Measured properties

Experiment gives CaF2 (ceramic, at 3000 nm, hot pressed) a refractive index of 1.4179.
Experiment gives CaCl2 (at 589 nm, orthorhombic, least principal value) a refractive index of 1.6.
Experiments find that KCaAl3Si5O16(H2O)6 (at 589 nm, phillipsite, middle principal value) has a refractive index of 1.5.
Experiments find that BaF2 (at 400 nm) has a refractive index of 1.485.